Measured properties

Measurements on (NH4)2SO4 (orthorhombic, 298 K) yield a formation enthalpy of -1180 kJ/mol.
Measurements on Ni0.88Se (298.15 K) yield a formation enthalpy of -70 kJ/mol.
Measurements on Li2Al2Si4O12 (298 K) yield a formation enthalpy of -6040 kJ/mol.
Measurements on FeCl3 (298 K) yield a formation enthalpy of -406 kJ/mol.
Measurements on SiO2 (from combustion enthalpy of the element) yield a formation enthalpy of -909 kJ/mol.
By experiment, one obtains for Pb(OH)NO3 (298 K) a formation enthalpy of -493 kJ/mol.
Measurements on S (monoclinic, relative to orthorhombic S) yield a formation enthalpy of 0.3 kJ/mol.
By experiment, one obtains for NiH0.5 (298 K) a formation enthalpy of -1.4 kJ/mol.
By experiment, one obtains for SiC (298 K) a formation enthalpy of -72 kJ/mol.
Measurements on CuBr2 (298 K) yield a formation enthalpy of -142 kJ/mol.
By experiment, one obtains for Ca3N2 (298 K) a formation enthalpy of -439 kJ/mol.
By experiment, one obtains for MgSiO3 (clinoenstatite, 298.15 K) a formation enthalpy of -1550 kJ/mol.
By experiment, one obtains for FeS (α, 298 K) a formation enthalpy of -96 kJ/mol.
By experiment, one obtains for K2CO3 (monoclinic, 298 K) a formation enthalpy of -1150 kJ/mol.
Measurements on Na2OsCl6 yield a formation enthalpy of -1240 kJ/mol.
Measurements on Ni0.35Si0.65 (cubic, 298 K) yield a formation enthalpy of -31 kJ/mol.
Measurements on WO3 (298 K) yield a formation enthalpy of -841 kJ/mol.
By experiment, one obtains for NaAlSi2O6 (jadeite, 298 K) a formation enthalpy of -3030 kJ/mol.
By experiment, one obtains for VCl2 (298 K) a formation enthalpy of -489 kJ/mol.
By experiment, one obtains for Be3B2O6 (298 K) a formation enthalpy of -3130 kJ/mol.
Measurements on RuO4 yield a formation enthalpy of -239 kJ/mol.
By experiment, one obtains for SiO2 (298 K) a formation enthalpy of -879 kJ/mol.
By experiment, one obtains for Ta2O5 (298 K) a formation enthalpy of -2050 kJ/mol.
Measurements on YbC2 yield a formation enthalpy of -76 kJ/mol.
Measurements on ZnCl2 (298 K) yield a formation enthalpy of -414 kJ/mol.
Measurements on RbBr (298 K) yield a formation enthalpy of -393 kJ/mol.
Measurements on (NH4)2HPO4 (monoclinic, 298 K) yield a formation enthalpy of -1570 kJ/mol.
By experiment, one obtains for CaAl2SiO6 (298 K) a formation enthalpy of -3290 kJ/mol.
Measurements on OsSe2 (298 K) yield a formation enthalpy of -129 kJ/mol.
Measurements on IrO2 (298 K) yield a formation enthalpy of -240 kJ/mol.
Measurements on UO3(H2O) (β, 298 K) yield a formation enthalpy of -1530 kJ/mol.
Measurements on CaMgSi2O6 (C2/c, diopside, 298 K) yield a formation enthalpy of -3210 kJ/mol.